Measured properties

[lab-measured] Si (from room-temperature mean sound velocity, elastic): Debye temperature = 649 K
[lab-measured] Pb0.884Cd0.116Te (Fm-3m, powder, rock-salt, from thermal expansion V(T) fit, diffraction): Debye temperature = 130.1 K